Experimental results

TiO2 (373 K) by measurement -> thermal conductivity 6.7 W/(m K)
Cu (electrolytic copper, 99.9%) by measurement -> thermal conductivity 388 W/(m K)
Ni (773 K) by measurement -> thermal conductivity 59 W/(m K)
Cs (150 K) by measurement -> thermal conductivity 38 W/(m K)
BeO (ceramic, α, 99.5% pure, density 2.90 g/cm3, 293 K) by measurement -> thermal conductivity 280 W/(m K)
Bi2Te3 (lattice part, in the basal plane) by measurement -> thermal conductivity 1.4 W/(m K)
Lu3Al5O12 (garnet, undoped) by measurement -> thermal conductivity 7.8 W/(m K)
Si3N4 (ceramic, sintered 1900 °C 12 h, Y2O3 + MgO additives, 298 K) by measurement -> thermal conductivity 96 W/(m K)
Zr (1473 K) by measurement -> thermal conductivity 28 W/(m K)
Al6Si2O13 (mullite, 1673 K) by measurement -> thermal conductivity 3.5 W/(m K)
C (film, graphene, suspended, 2 layers, approximate value, in the basal plane, 298 K) by measurement -> thermal conductivity 2800 W/(m K)
Al2O3 (R-3c, ceramic, α (corundum), 99.9% pure, 373 K) by measurement -> thermal conductivity 28 W/(m K)
Al6Si2O13 (mullite, 1273 K) by measurement -> thermal conductivity 3.8 W/(m K)
ZnS (polycrystal, CVD, standard grade, 296 K) by measurement -> thermal conductivity 17 W/(m K)
LiH (polycrystal, pressed sample, 95% pure, in hydrogen, 773 K) by measurement -> thermal conductivity 4.3 W/(m K)
BN (ceramic, hexagonal, hot-pressed, parallel to pressing direction, 573 K) by measurement -> thermal conductivity 15 W/(m K)
Cu (99.9% Cu, 573.15 K) by measurement -> thermal conductivity 368 W/(m K)
Nb (Im-3m, bcc, 773 K) by measurement -> thermal conductivity 63 W/(m K)
Cu (polycrystal, annealed wire) by measurement -> thermal conductivity 391 W/(m K)
Tb22Fe67Co11 (amorphous, film) by measurement -> thermal conductivity 7 W/(m K)
Au (293 K) by measurement -> thermal conductivity 319 W/(m K)
B (573 K) by measurement -> thermal conductivity 17 W/(m K)
H2O (ice, average value) by measurement -> thermal conductivity 2.1 W/(m K)
Pt (commercially pure, 373 K) by measurement -> thermal conductivity 71 W/(m K)
BN (hexagonal, 7 nm thick, along c, 298 K) by measurement -> thermal conductivity 0.2 W/(m K)
HfB2 (673 K) by measurement -> thermal conductivity 75 W/(m K)
LiCl (823 K) by measurement -> thermal conductivity 1.5 W/(m K)
CeO2 (ceramic, 99+% pure, density 7.0 g/cm3) by measurement -> thermal conductivity 12 W/(m K)
Ir (673 K) by measurement -> thermal conductivity 136 W/(m K)
PbTe (polycrystal, n-type, doped with 0.2% PbI2, approximate, 750 K) by measurement -> thermal conductivity 1.2 W/(m K)
Mg0.2Ni0.2Cu0.2Co0.2Zn0.2O by measurement -> thermal conductivity 3 W/(m K)
LiYb0.05Y0.95F4 (along a, 200 K) by measurement -> thermal conductivity 5.6 W/(m K)